Laboratory data

composition	unit cell (experimental)
Cu (Fm-3m, fcc, recovered after high-pressure laser heating, 298 K)	a = 3.614 Å
Cu3As (R-3c, β-domeykite)	a = 7.11 Å, c = 7.26 Å
Mo2C (α, orthorhombic)	a = 4.733 Å
La5Si4 (P41212, Zr5Si4 type)	a = 8.04 Å, c = 15.43 Å
Na3.6K3.76Al8Si8O32(H2O)9.86 (amicite)	a = 10.226 Å, b = 10.422 Å, c = 9.884 Å
ZnSiO3 (monoclinic pyroxene (clinopyroxene))	a = 9.787 Å, b = 9.161 Å, c = 5.296 Å
La2Zr2O7 (298 K)	a = 10.793 Å
GaN (P63mc, wurtzite)	a = 3.17 Å, c = 5.15 Å